Q: What bond length has been measured for CsMnF3 (M-F within face-sharing octahedra, for Mn-F)?
A: 2.1 Å.

Task: give the experimental result for Cs2KMnF6 (equatorial, for Mn-F).
Answer: bond length 1.9 Å

Q: What bond length has been measured for Bi1.3Sb0.7Ni9S8 (P4/mmm, hauchecornite, shortest Ni-S distance, for Ni-S)?
A: 2.3 Å.

Task: give the experimental result for WSCl4 (P-1, shortest of several W-Cl distances, for W-Cl).
Answer: bond length 2.3 Å

Task: give the experimental result for Cu2(OH)AsO4 (equatorial Cu-O in elongated CuO6 octahedron, for Cu-O).
Answer: bond length 2 Å

Task: give the experimental result for Na3H5(SeO4)4 (Se-OH, H(HSeO4)2 unit or H2SeO4, for Se-O).
Answer: bond length 1.7 Å

Task: give the experimental result for AgI (ZnS type, for Ag-I).
Answer: bond length 2.8 Å

Task: give the experimental result for Li2SrSiO4 (P3121, hexagonal, average over SrO8 site, for Sr-O).
Answer: bond length 2.6 Å

Task: give the experimental result for Cs2CoCl4 (Pnma, average in distorted tetrahedron, for Co-Cl).
Answer: bond length 2.2 Å

Q: What bond length has been measured for Mn (γ, for Mn-Mn)?
A: 2.6 Å.

Q: What bond length has been measured for CdO2 (Pa-3, pyrite, within the peroxide ion, for O-O)?
A: 1.5 Å.

Q: What bond length has been measured for Al2O3 (R-3c, corundum, shorter of two Al-O distances, for Al-O)?
A: 1.8 Å.

Task: give the experimental result for Cr2O3 (R-3c, eskolaite, longer of two Cr-O distances (3x), for Cr-O).
Answer: bond length 2 Å

Q: What bond length has been measured for Co76P24 (amorphous, for Co-Co)?
A: 2.6 Å.

Task: give the experimental result for IrB1.35 (mC19, for Ir-B).
Answer: bond length 2 Å

Q: What bond length has been measured for Mg3Si4O10(OH)2 (talc, mean of tetrahedron, site Si1, for Si-O)?
A: 1.6 Å.